When SiO2 (300 K) is measured, the density is 2650 kg/m³.
Researchers measured As (yellow, 293 K) and found that its density is 1970 kg/m³.
When Al2O3 (ceramic, 99.99 wt% pure) is measured, the density is 3990 kg/m³.
When Ti (engineering material) is measured, the density is 4510 kg/m³.
When K2S (287 K) is measured, the density is 1800 kg/m³.
When Mg1.834Fe0.166SiO4 (Pnma, olivine) is measured, the density is 3320 kg/m³.
Researchers measured Cu (273 K) and found that its density is 8940 kg/m³.
When Tl (hcp) is measured, the density is 11900 kg/m³.
Researchers measured Bi4Ge3O12 (298 K) and found that its density is 7100 kg/m³.
When Co0.5Fe0.5 is measured, the density is 8150 kg/m³.
Researchers measured Sn and found that its density is 7330 kg/m³.
Researchers measured Cu (polycrystal, commercial sheet) and found that its density is 8900 kg/m³.
Researchers measured Na2HAsO4(H2O)7 (298 K) and found that its density is 1880 kg/m³.
When Mg0.8Fe0.2SiO3 (orthorhombic (bronzite)) is measured, the density is 3350 kg/m³.
Researchers measured H2O (ice, 273 K) and found that its density is 916 kg/m³.
Researchers measured SnTe (Fm-3m, rock salt, 300 K) and found that its density is 6380 kg/m³.
When Al (99.99% purity, 293 K) is measured, the density is 2700 kg/m³.
Researchers measured (Fe0.46Mn0.54)3Al2Si3O12 (Ia-3d, garnet) and found that its density is 4250 kg/m³.
When C (graphite) is measured, the density is 2270 kg/m³.
Researchers measured Zr0.91Ce0.09O2 (P42/nmc, ceramic, tetragonal, X-ray density, 298 K) and found that its density is 6190 kg/m³.
Researchers measured NaCl(H2O)2 (monoclinic, 273 K) and found that its density is 1630 kg/m³.
When NaCl (halite, mineral cement in sandstone) is measured, the density is 2150 kg/m³.
Researchers measured InP (cubic -43m) and found that its density is 4790 kg/m³.
Researchers measured Al (673 K) and found that its density is 2620 kg/m³.
When Ir (at STP) is measured, the density is 22400 kg/m³.
When UO2 (700 K) is measured, the density is 10800 kg/m³.
When Bi (298 K) is measured, the density is 9780 kg/m³.
Researchers measured PbI2 (hexagonal, 298 K) and found that its density is 6160 kg/m³.
When Er2Ti2O7 (Fd-3m) is measured, the density is 7000 kg/m³.
When Co (Fm-3m, fcc, solid at the melting point, 1768 K) is measured, the density is 8180 kg/m³.
Researchers measured GaAs (cubic) and found that its density is 5310 kg/m³.
Researchers measured Cd (hexagonal) and found that its density is 8650 kg/m³.